By experiment, one obtains for Co70Si18B12 (amorphous, melt-spun ribbon, nominal composition) a Curie temperature of 391.4 K.

Measurements on LaFe12O19 yield a Curie temperature of 728 K.

Measurements on Sm0.6Sr0.4MnO3 (154Sm isotope; ferromagnetic clusters in magnetically inhomogeneous sample) yield a Curie temperature of 110 K.

Measurements on Nd0.5Sr0.5MnO3 (on cooling; partly transforms to antiferromagnetic phases at lower temperature) yield a Curie temperature of 250 K.